Task: give the experimental result for U2N3 (298 K).
Answer: standard entropy 29 cal/(mol K)

Task: give the experimental result for UBe13 (298 K).
Answer: standard entropy 41.5 cal/(mol K)

Task: give the experimental result for AgCl (298 K).
Answer: standard entropy 22.97 cal/(mol K)

Q: What standard entropy has been measured for PbSe (298 K)?
A: 24.2 cal/(mol K).

Task: give the experimental result for HBO2 (orthorhombic, 298 K).
Answer: standard entropy 12 cal/(mol K)

Task: give the experimental result for Ca2Si3O8(H2O)2.5 (298 K).
Answer: standard entropy 64.9 cal/(mol K)

Q: What standard entropy has been measured for Ni3S2 (α, 298 K)?
A: 32.01 cal/(mol K).

Q: What standard entropy has been measured for UN (Fm-3m, NaCl type, 298 K)?
A: 14.97 cal/(mol K).

Q: What standard entropy has been measured for Au (298.16 K)?
A: 11.32 cal/(mol K).

Q: What standard entropy has been measured for UO3 (γ, 298 K)?
A: 23.6 cal/(mol K).

Task: give the experimental result for Hg(CN)2 (298 K).
Answer: standard entropy 27.4 cal/(mol K)

Task: give the experimental result for Fe(OH)2 (298 K).
Answer: standard entropy 22.1 cal/(mol K)

Q: What standard entropy has been measured for Mn4Si7 (tetragonal, 298 K)?
A: 54.5 cal/(mol K).

Q: What standard entropy has been measured for AlCl3 (298 K)?
A: 26.3 cal/(mol K).

Task: give the experimental result for Tb (298.16 K).
Answer: standard entropy 17.505 cal/(mol K)

Q: What standard entropy has been measured for NiO (nonstoichiometric compound, 298 K)?
A: 9.1 cal/(mol K).

Q: What standard entropy has been measured for Ca3(PO4)2 (α (high-temperature form), 298 K)?
A: 57.58 cal/(mol K).

Q: What standard entropy has been measured for FeCr2O4 (Fd-3m, chromite, 298.15 K)?
A: 34.9 cal/(mol K).

Task: give the experimental result for Sc.
Answer: standard entropy 8.3 cal/(mol K)

Q: What standard entropy has been measured for S (solid of S8 molecules, 298 K)?
A: 7.62 cal/(mol K).

Q: What standard entropy has been measured for Ir2S3 (298 K)?
A: 23.2 cal/(mol K).

Task: give the experimental result for TiN (S(298.15 K) - S(0 K), zero-point entropy not included, 298.15 K).
Answer: standard entropy 7.24 cal/(mol K)

Q: What standard entropy has been measured for Na2V5O13.3 (298 K)?
A: 102 cal/(mol K).

Q: What standard entropy has been measured for Al6Si2O13 (mullite, 298 K)?
A: 65.7 cal/(mol K).